Measured properties

Task: give the experimental result for Ce8Sb2S15 (I41cd, tetragonal).
Answer: unit cell a = 15.66 Å, c = 19.68 Å

Q: What unit cell has been measured for MgMoO4(H2O)5 (triclinic)?
A: a = 6.53 Å, b = 10.71 Å, c = 6.34 Å.

Q: What unit cell has been measured for Eu3Ni4Ga4 (Na3Pt4Ge4 type)?
A: a = 7.5 Å.

Task: give the experimental result for Pb9Sb8S21 (semseyite, monoclinic).
Answer: unit cell c = 24.46 Å

Task: give the experimental result for LiH (Fm-3m, rock-salt, deuteride, 6LiD isotopic composition, 513 K).
Answer: unit cell a = 4.11 Å

Q: What unit cell has been measured for RhSn2 (Ce type, below 500 C form)?
A: a = 6.32 Å, c = 11.97 Å.

Task: give the experimental result for LiNbO3 (R3c, hexagonal axes).
Answer: unit cell a = 5.15 Å, c = 13.86 Å

Q: What unit cell has been measured for Mn9(SiO4)4(OH)2 (jerrygibbsite, natural, about 13% of Mn replaced by Zn, Mg, Ca, Fe)?
A: a = 4.88 Å, b = 10.71 Å, c = 28.18 Å.

Q: What unit cell has been measured for SmB100 (cubic)?
A: a = 23.49 Å.

Task: give the experimental result for Cu2SnS3 (cubic).
Answer: unit cell a = 5.44 Å

Q: What unit cell has been measured for NiO (Fm-3m, NaCl-type, pseudocubic, slight rhombohedral distortion below Neel temperature, 515 K)?
A: a = 4.19 Å.

Q: What unit cell has been measured for ThO1.6F0.8 (Fm-3m, fluorite, limiting solid solution, approximate composition, interstitial anions)?
A: a = 5.66 Å.

Q: What unit cell has been measured for Na2TeO4 (orthorhombic)?
A: a = 5.8 Å, b = 12.24 Å, c = 5.21 Å.

Q: What unit cell has been measured for NH4H2AsO4 (298 K)?
A: c = 7.72 Å.

Task: give the experimental result for Y5Sn3 (precipitate in Ti alloy).
Answer: unit cell a = 8.9 Å, c = 6.54 Å

Task: give the experimental result for Cd6Ca (Im-3, 1/1 approximant, Tsai-type).
Answer: unit cell a = 15.7 Å